Measured properties

compound & method & unit cell \\
\hline
SmCe2S4 (I-43d, Th3P4 type) & experiment & a = 8.686 Å \\
ZnO (P63mc, film, wurtzite, Al-doped, Al/Zn 0.01, sol-gel, annealed at 800 C) & experiment & a = 3.241 Å, c = 5.187 Å \\
Na3Al2Nb34O64 (R-3) & experiment & a = 7.844 Å, c = 70.65 Å \\
Mg7Si8O22(OH)2 (anthophyllite, orthorhombic) & experiment & a = 18.61 Å, b = 18.01 Å, c = 5.24 Å \\